Experimental results

- Si (low field): hole mobility (experimental) 500 cm²/(V s)
- Si (Fd-3m, diamond, undoped, low field, 298 K): hole mobility (experimental) 450 cm²/(V s)
- AlAs (300 K): hole mobility (experimental) 100 cm²/(V s)
- AlN (P63mc, wurtzite, blue p-type crystals, 290 K): hole mobility (experimental) 14 cm²/(V s)
- C (Fd-3m, film, diamond, synthetic homoepitaxial): hole mobility (experimental) 1400 cm²/(V s)
- Si (conductivity mobility, ultrapure sample, 300 K): hole mobility (experimental) 505 cm²/(V s)
- ZnTe (film, p-type N-doped, sputtered in Ar with 1% N2, approximate, Hall): hole mobility (experimental) 1 cm²/(V s)
- InP (F-43m, zincblende, intrinsic or unintentionally doped, 300 K): hole mobility (experimental) 200 cm²/(V s)
- Cu2O (film, 1e+15 carriers per cm³, film on quartz annealed at 900 C, 600 nm grains, Hall, 298 K): hole mobility (experimental) 50 cm²/(V s)
- InAs (maximum (intrinsic or purest) value, 300 K): hole mobility (experimental) 450 cm²/(V s)
- Ru2Si3 (1e+18 carriers per cm³, orthorhombic, approximate, along [010], Hall, 300 K): hole mobility (experimental) 2 cm²/(V s)
- Ge (low doping, low field, 298 K): hole mobility (experimental) 1800 cm²/(V s)
- CdSb (298 K): hole mobility (experimental) 500 cm²/(V s)